Experimental results

compound & method & static permittivity \\
\hline
Ba2NaNb5O15 (tetragonal tungsten bronze, along c) & experiment & 50 \\
Li2SO4(H2O) (component 11, 298 K) & experiment & 5.6 \\